Measured properties

K (sublimation enthalpy at 298.15 K, 298 K) by measurement -> cohesive energy 90 kJ/mol
Ba (enthalpy of atomisation at 298.15 K, 298 K) by measurement -> cohesive energy 180 kJ/mol
Bi (atomisation enthalpy at 298.15 K, 298 K) by measurement -> cohesive energy 207.1 kJ/mol
Y (enthalpy of atomisation at 298.15 K, 298.15 K) by measurement -> cohesive energy 421.3 kJ/mol
NaCl (enthalpy of atomization) by measurement -> cohesive energy 640 kJ/mol
Li (Im-3m, β (bcc, A2), enthalpy of atomisation) by measurement -> cohesive energy 159.3 kJ/mol
As (rhombohedral) by measurement -> cohesive energy 288.89 kJ/mol
Tl (sublimation enthalpy at 298 K, 298 K) by measurement -> cohesive energy 182.2 kJ/mol
Na (sublimation enthalpy to atoms) by measurement -> cohesive energy 109 kJ/mol
Zn (sublimation enthalpy, standard state) by measurement -> cohesive energy 126 kJ/mol
Mn (atomisation enthalpy at 298 K, 298.15 K) by measurement -> cohesive energy 280.7 kJ/mol
Ca (atomisation enthalpy from standard state) by measurement -> cohesive energy 178.2 kJ/mol
Li (sublimation enthalpy at 25 C, 298 K) by measurement -> cohesive energy 155.1 kJ/mol
U (atomisation enthalpy at 298 K, 298 K) by measurement -> cohesive energy 535.6 kJ/mol
Fe (bcc, atomization enthalpy at 298.15 K, not 0 K, 298.15 K) by measurement -> cohesive energy 416.3 kJ/mol
Sr (sublimation enthalpy) by measurement -> cohesive energy 163.6 kJ/mol
Sr (enthalpy of atomisation at 298 K, 298 K) by measurement -> cohesive energy 163.21 kJ/mol
Sc (enthalpy of atomization at 25 C, 298 K) by measurement -> cohesive energy 390 kJ/mol
Ga (atomization enthalpy at 25 C, 298 K) by measurement -> cohesive energy 272 kJ/mol
Al (enthalpy of atomisation at 298 K, from standard state, 298 K) by measurement -> cohesive energy 329.7 kJ/mol
Sc (enthalpy of sublimation) by measurement -> cohesive energy 377.8 kJ/mol
Mg (hcp, heat of atomization) by measurement -> cohesive energy 150 kJ/mol
C (standard enthalpy of atomization, stated to be unreliable, 298 K) by measurement -> cohesive energy 715 kJ/mol
La by measurement -> cohesive energy 434 kJ/mol